Reported measurements

| compound | unit cell, lab-measured |
|---|---|
| ThGe2 (I41/amd, α (α-ThSi2 type)) | a = 4.106 Å, c = 14.193 Å |
| UNi0.8Fe0.2Al (P-62m, powder, ZrNiAl type) | a = 6.736 Å, c = 4.003 Å |
| (XeF5)2PdF6 (orthorhombic) | a = 9.346 Å, b = 12.786 Å, c = 9.397 Å |
| Mn0.825Cu0.175 (γ (tetragonal, fct), 4.2 K) | a = 3.765 Å, c = 3.617 Å |
| Pu (γ, face-centered orthorhombic, 483 K) | a = 3.16 Å, b = 5.762 Å |
| KCN (cubic) | a = 6.55 Å |
| Tl2Ba2Ca2Cu3O10 (Tl-2223, self-flux grown, nominal oxygen content) | c = 35.9 Å |
| Rb9O2 (223 K) | a = 8.323 Å, b = 13.986 Å, c = 11.654 Å |